formula & method & density [g/cm³] \\
\hline
ZrB2 & experiment & 6.1 \\
Pt (99.9% pure) & experiment & 21 \\
Pb4(OH)4Pb(S2O3)3 (cubothioplumbite, cubic, calculated from X-ray cell) & experiment & 5.7 \\
ZrO2 (monoclinic) & experiment & 5.6 \\
TaCl5 & experiment & 3.7 \\
LiI (298 K) & experiment & 4.1 \\
W (from specific gravity) & experiment & 19 \\
Cu2GeS3 (tetragonal, experimental, not X-ray) & experiment & 4.5 \\
Fe (Im-3m, alpha (bcc), 99.9+% purity, 293 K) & experiment & 7.9 \\
Y3Fe5O12 (Ia-3d, garnet, cubic, 293 K) & experiment & 5.2 \\
BaGa2SiS6 (trigonal, calculated from lattice parameters) & experiment & 3.6 \\
SiO2 (tridymite S, orthorhombic, theoretical density) & experiment & 2.3 \\
KHoO2 (R-3m, powder, α-NaFeO2 type, directly measured, not X-ray density) & experiment & 6.1 \\
Se (α, monoclinic) & experiment & 4.4 \\
NH4ClO4 (solid, printed as specific gravity) & experiment & 1.9 \\
NaCl (specific gravity 60/60 F, 289 K) & experiment & 2.2 \\